composition, source, activation energy of diffusion [eV]
"Ge (interstitial solute, for Au)", measured, 0.63
"Si (approximate value, for Si)", measured, 5